Experimental results

- GaP (indirect, near 0 K, 0 K): band gap (measured) 2.4 eV
- HfO2 (film, PEALD, XPS): band gap (measured) 5.8 eV
- CdTe (V-doped): band gap (measured) 1.6 eV
- PbSe (bulk): band gap (measured) 0.3 eV
- Si3N4 (amorphous, stoichiometric): band gap (measured) 5.0 eV
- InAs0.66P0.34 (direct, 300 K): band gap (measured) 0.7 eV
- Ba5(H2O)32Zn5SnSe4(SnSe4)4 (monoclinic): band gap (measured) 3.1 eV
- Cs3Bi2I6Br3 (P-3m): band gap (measured) 2.0 eV